- Si (298 K): Vickers hardness (experimental) 10 GPa
- Hf (P63/mmc, hcp): Vickers hardness (experimental) 1.76 GPa
- InAs (F-43m, sphalerite): Vickers hardness (experimental) 3.3 GPa
- Nb4AlC3 (polycrystal, 413 MAX phase, 10 N load, 21 um grains): Vickers hardness (experimental) 3.7 GPa
- ZrC (298 K): Vickers hardness (experimental) 26 GPa
- B4C (ceramic, hot pressed, 98% dense): Vickers hardness (experimental) 32 GPa
- BN (F-43m, (111) face, cubic, indent orientation A, 1.96 N load, corrected for indenter elastic deformation): Vickers hardness (experimental) 48.9 GPa
- Cu60Zr40 (amorphous, 293 K): Vickers hardness (experimental) 5.3 GPa
- SiC (ceramic, hot pressed with 2.5 wt% AlN, 0.5 wt% B4C, 2 wt% C, mixed 4H/6H, 1 kgf load): Vickers hardness (experimental) 22.7 GPa
- VC0.88: Vickers hardness (experimental) 29 GPa
- SiC (α, approximate value, 298 K): Vickers hardness (experimental) 24 GPa
- CaZrTi2O7 (ceramic, zirconolite, 98% dense): Vickers hardness (experimental) 9.83 GPa
- Ge: Vickers hardness (experimental) 8 GPa
- Si3N4 (ceramic, spark plasma sintered at 1500 °C): Vickers hardness (experimental) 20.1 GPa
- Ni (polycrystal, 10 kg load, from carbonyl nickel powder, 298 K): Vickers hardness (experimental) 0.75 GPa
- SiC0.026N1.30 (amorphous, 293 K): Vickers hardness (experimental) 28 GPa
- SiC (ceramic, pressureless sintered Enhanced Hexoloy, residual porosity, density 3.156 g/cm3): Vickers hardness (experimental) 23.3 GPa
- CaCO3 (calcite): Vickers hardness (experimental) 1.079 GPa
- UO2 (Fm-3m, ceramic, CaF2 type): Vickers hardness (experimental) 6.55 GPa
- TiN: Vickers hardness (experimental) 18 GPa
- Al2O3 (ceramic, 98% dense, 6 um grains): Vickers hardness (experimental) 19 GPa
- (ZrO2)0.97(Y2O3)0.03 (ceramic, tetragonal, grain size 1.79 um): Vickers hardness (experimental) 10.971 GPa
- LaB6 ((001) face, Meyer hardness, 1.08 HV): Vickers hardness (experimental) 23.22 GPa
- CaF2 (Fm-3m, fluorite): Vickers hardness (experimental) 1.863 GPa